Values from experiment

Experiments find that Si0.8Ge0.2 (polycrystal, n-type, ball milled, spark plasma sintered) has a Young's modulus of 141 GPa.

Experiments find that Cu (298 K) has a Young's modulus of 120.62 GPa.

Experiment gives MgO (Fm-3m, NaCl type, along [111]) a Young's modulus of 343 GPa.

Experiments find that MoS2 (monolayer, exfoliated suspended monolayer, from 2D modulus, in the basal plane) has a Young's modulus of 270 GPa.

Experiment gives AlN (P63mc, wurtzite) a Young's modulus of 308 GPa.

Experiment gives Pd77.5Ni6Si16.5 (amorphous) a Young's modulus of 90 GPa.

Experiment gives SiO2 (amorphous, listed as quartz, values of fused quartz) a Young's modulus of 70 GPa.

Experiment gives C (glassy carbon, typical value, varies with heat treatment) a Young's modulus of 24 GPa.

Experiments find that ZrC (298 K) has a Young's modulus of 358 GPa.

Experiments find that Cd3As2 (polycrystal) has a Young's modulus of 43.6 GPa.

Experiments find that Be (P63/mmc, HCP, 298 K) has a Young's modulus of 296 GPa.

Experiment gives Ag (thin rod) a Young's modulus of 75 GPa.

Experiments find that Ta (350.2 K) has a Young's modulus of 205.89 GPa.

Experiments find that Ta2O5 (film, dual ion beam sputtered, after annealing) has a Young's modulus of 144 GPa.

Experiments find that Ni0.8Mo0.2 (film, electrodeposited, 29 wt% Mo, about 6 nm grains) has a Young's modulus of 189 GPa.

Experiments find that Cu (polycrystal, wire, tensile modulus) has a Young's modulus of 124 GPa.

Experiments find that SiC (whisker) has a Young's modulus of 480.2 GPa.

Experiments find that Fe80B20 (amorphous, metallic glass) has a Young's modulus of 166.6 GPa.

Experiment gives SiC (ceramic, sintered, commercial) a Young's modulus of 420 GPa.

Experiments find that Al2O3 (ceramic) has a Young's modulus of 343.4 GPa.

Experiment gives Si (polycrystal, polysilicon, MEMS structural material) a Young's modulus of 169 GPa.

Experiment gives TiAl3 a Young's modulus of 215 GPa.

Experiments find that Fe (polycrystal, cold-rolled, textured, along transverse direction) has a Young's modulus of 273 GPa.

Experiment gives Mo (wire) a Young's modulus of 324 GPa.

Experiment gives Nb (Im-3m, polycrystal, bcc, machined rod, 0.35 wt% Ta, 573 K) a Young's modulus of 100 GPa.

Experiments find that Bi has a Young's modulus of 31.37 GPa.

Experiment gives Au (polycrystal, cast) a Young's modulus of 74.5 GPa.

Experiments find that Si3N4 (ceramic, hot pressed) has a Young's modulus of 310 GPa.

Experiments find that Sb (as-cast) has a Young's modulus of 77.9 GPa.

Experiment gives Al2O3 (ceramic, medical grade, >99.8% pure) a Young's modulus of 400 GPa.

Experiments find that SiC (1003 K) has a Young's modulus of 373 GPa.

Experiment gives Rh (Fm-3m, A1) a Young's modulus of 378.93 GPa.